- TiC (298 K): resistivity (experimental) 60 μΩ cm